Measured properties

## CeCO3F (bastnaesite, F 1s, survey scan; natural La-bearing mineral, for F)
Measured results
core-level binding energy: 684.29 eV

## C (diamond, 1s, approximate, for C)
Measured results
core-level binding energy: 285 eV

## Pr (M3, for Pr)
Measured results
core-level binding energy: 1243 eV

## Ti (M2,3 (3p), for Ti)
Measured results
core-level binding energy: 34 eV

## GdTaO4 (4f, ionization energy from vacuum level, main peak, for Gd)
Measured results
core-level binding energy: 17.4 eV

## In2O3 (film, 3d5/2, approximate, oxide layer in junction, for In)
Measured results
core-level binding energy: 445 eV

## Te (4d3/2, relative to valence band top, for Te)
Measured results
core-level binding energy: 41.95 eV

## Au (4f7/2, for Au)
Measured results
core-level binding energy: 83.98 eV

## Sr (3p3/2, for Sr)
Measured results
core-level binding energy: 270 eV

## CuInSe2 (4d5/2, relative to valence band maximum, for In, 298 K)
Measured results
core-level binding energy: 17.2 eV

## BiOBr0.8I0.2 (powder, tetragonal, 4f5/2, nanosheets, for Bi)
Measured results
core-level binding energy: 165.1 eV

## Sn (4d3/2, for Sn)
Measured results
core-level binding energy: 25 eV

## LaTi0.5Cu0.5O3 (perovskite, Ti 2p3/2, spent catalyst after H2 reduction and CO hydrogenation, for Ti)
Measured results
core-level binding energy: 457.2 eV

## Si (Si 2p, substrate line, for Si)
Measured results
core-level binding energy: 99.3 eV

## CuCl2 (Cu 2p, surface species on a supported sorbent, for Cu)
Measured results
core-level binding energy: 934.8 eV

## Au (4f7/2, used as energy reference, for Au)
Measured results
core-level binding energy: 84 eV